Laboratory data

- La1.85Ba0.15CuO4: superconducting temperature (measured) 28 K
- La1.85Sr0.15CuO4 (optimally p-doped, approximate): superconducting temperature (measured) 38 K